Experimental results

## Fe (purified iron, 0.05% impurity)
Experimental results
resistivity: 10 μΩ cm